[measured] U (Cmcm, polycrystal, α, for U, 853 to 923 K): activation energy of diffusion = 40 kcal/mol